Experiment gives Pu (γ, face-centred orthorhombic, high-temperature phase, actual measurement temperature unclear) a density of 17.14 g/cm³.
Experiments find that AuCN (hexagonal) has a density of 7.14 g/cm³.
Experiment gives Cr2O3 (specific gravity, commercial pigment or extender grade) a density of 5.2 g/cm³.
Experiment gives KN(NO2)2 a density of 2.201 g/cm³.
Experiment gives Cu2Se (berzelianite, cubic, specific gravity of mineral) a density of 6.71 g/cm³.
Experiments find that CaF2 (theoretical density) has a density of 3.18 g/cm³.
Experiment gives TiSi2 a density of 3.9 g/cm³.
Experiment gives Ag2Te (orthorhombic, 298 K) a density of 8.4 g/cm³.